Laboratory data

LiH3(SeO3)2 (298 K) by measurement -> piezoelectric coefficient d32 5.5 pC/N
Pb(Mg0.24Nb0.48Ti0.28)O3 (perovskite, [011]-poled, polydomain, mm2 macroscopic symmetry, 298 K) by measurement -> piezoelectric coefficient d32 -1150 pC/N